For AlP, Eg = 2.45 eV. The valence and conduction bands of LaPO4 are separated by 8.7 eV. The accepted value for the band gap of Mg3P2 is 1.6 eV. B6P possesses a band gap of 3.3 eV.